composition	band gap (measured) [eV]
CdS (P63mc, wurtzite, 77 K)	2.6
Cu2ZnGeS4 (wurtz-stannite, direct)	2.2
BiOCl (P4/nmm, matlockite (PbFCl) type, photoconductivity spectrum, 100 K)	3.5
Ag3CuS2 (I41/amd, tetragonal, direct, approximate value, 298 K)	1.1
Ga0.56In0.44P (film, direct, photoluminescence, 298 K)	1.9
La2O3	6.0
SiC (α, 0 K)	3.1
Bi2S3	1.2
Se (amorphous, film)	2.2
Ga0.52In0.48P (film, direct, disordered alloy, lattice matched to GaAs, photoluminescence peak, 77 K)	2.0
GaAs0.6P0.4 (film, direct, epitaxial layer on GaAs)	1.9
SnS (Pnma)	1.1
LiZnAs (F-43m, direct)	1.5
In2Te3	1.2
CdTe (film, approximate, polycrystalline p-type layer)	1.5
Os2Si3 (Ru2Si3 type, orthorhombic, direct, 300 K)	2.3
Cu2CdSnSe4 (I-42m, stannite, 298 K)	0.9
AsI3(S8)3 (R3m)	2.3
CuInS2 (film, n-type, photovoltage spectrum)	1.4
Hg3Te2I2 (direct)	1.9
CuIn3Se5 (approximate value)	1.3
YB66 (thermal gap from intrinsic conductivity, electrical conductivity vs temperature)	1.0
HgBr2	3.3
SiC (F-43m, 3C (zinc-blende), indirect, exciton band gap (exciton binding energy not added), optical absorption, 4.2 K)	2.4
CdSnP2 (direct, photoluminescence, 77 K)	1.2
Ba4Ge2PbSe8Br2	2.0
CdSnP2 (1.7 K)	1.2
SiC (21R, indirect, exciton gap (exciton binding energy not added), 4.2 K)	2.9
Ag7PbP3S12 (monoclinic)	2.1
Sr2Sb2O7	3.9
Te (A8, direct, thermal gap, 0 K)	0.3
InSb (300 K)	0.2